Measured properties

## Fe3O4 (cubic)
Lab-measured results
melting point: 1594 °C

## Al2O3 (R-3c, sapphire, whiskers)
Lab-measured results
melting point: 2080 °C

## BeO (P63mc, wurtzite)
Lab-measured results
melting point: 2520 °C

## NiTi (approximate)
Lab-measured results
melting point: 1310 °C

## Fe2O3
Lab-measured results
melting point: 1580 °C

## Pt0.8511Ni0.1489
Lab-measured results
melting point: 1740 °C

## K2GeF6
Lab-measured results
melting point: 730 °C

## CrF3
Lab-measured results
melting point: 1400 °C

## Al2O3 (R-3c, corundum, ruby, about 0.05 wt% Cr2O3)
Lab-measured results
melting point: 2050 °C

## S (β (monoclinic))
Lab-measured results
melting point: 119 °C

## XeF2 (solid)
Lab-measured results
melting point: 127 °C

## GaBr2 (α, metastable phase)
Lab-measured results
melting point: 153 °C